Laboratory data

[measured] AlN (P63mc, wurtzite): exciton binding energy = 57 meV